Measured properties

In the laboratory, Ni (Fm-3m, fcc) shows a bulk modulus of 186 GPa. According to lab measurements, Al (isothermal, 148 K) has a bulk modulus of 77.733 GPa. According to lab measurements, Cs2CuCl4 has a bulk modulus of 15 GPa. According to lab measurements, Bi (rhombohedral) has a bulk modulus of 31.5 GPa. According to lab measurements, CsCl (Pm-3m, CsCl type, isothermal, 286 K) has a bulk modulus of 16.79 GPa. In the laboratory, InAs (77 K) shows a bulk modulus of 62.1 GPa. In the laboratory, P2O5 (amorphous, 293 K) shows a bulk modulus of 24.8 GPa. In the laboratory, Cu (isothermal) shows a bulk modulus of 142 GPa. In the laboratory, Re (P63/mmc, hcp) shows a bulk modulus of 372 GPa. According to lab measurements, K (zero-temperature value, 0 K) has a bulk modulus of 3.67 GPa. In the laboratory, C (diamond) shows a bulk modulus of 441.5 GPa. According to lab measurements, NaAlSi2O6 (jadeite, isothermal, K' fixed at 4, 300 K) has a bulk modulus of 129.2 GPa. According to lab measurements, W has a bulk modulus of 338 GPa. According to lab measurements, Li2O (anti-cottunite) has a bulk modulus of 188 GPa. In the laboratory, Ba8Ga16Ge30 (298 K) shows a bulk modulus of 62 GPa. In the laboratory, LaNbO4 shows a bulk modulus of 111 GPa. According to lab measurements, RbBr (isothermal, extrapolated to 0 K) has a bulk modulus of 15 GPa. According to lab measurements, Al2O3 (adiabatic, isotropic average from single-crystal moduli, 800 K) has a bulk modulus of 244.4 GPa. According to lab measurements, Mg2SiO4 (Pnma, forsterite (olivine), isothermal, K' fixed at 4, to 5.0 GPa, 300 K) has a bulk modulus of 132 GPa. According to lab measurements, GdSr2RuCu2O8 (P4/mmm, powder, tetragonal, Birch-Murnaghan fit to 32 GPa, with pressure derivative 8.5) has a bulk modulus of 147 GPa. In the laboratory, Fe3Al2Si3O12 (almandine, garnet, isothermal, K0' fixed at 4, 298 K) shows a bulk modulus of 168.3 GPa. According to lab measurements, AlSb (F-43m, zincblende) has a bulk modulus of 58 GPa. In the laboratory, Sm0.75Y0.25S (300 K) shows a bulk modulus of 8.3 GPa. According to lab measurements, C (P63/mmc, hexagonal graphite) has a bulk modulus of 37 GPa.